composition, source, effective paramagnetic moment [μB]
"ZnMnO3 (R-3, ilmenite, for Mn)", measured, 3.9